Values from experiment

## SrCO3 (strontianite, 298 K)
Lab-measured results
density: 3.736 g/cm³

## Ni(NO3)2(H2O)6
Lab-measured results
density: 2.065 g/cm³